Reported measurements

compound, source, exciton binding energy [meV]
Ge (ground-state exciton effective Rydberg), measured, 4.2
"ZnP2 (monoclinic, E parallel b, series B, from n = 2 and 3, along b, 4.2 K)", measured, 49
KF (Frenkel exciton), measured, 900
"MoS2 (2H, B exciton (spin-orbit split valence band), approximate)", measured, 130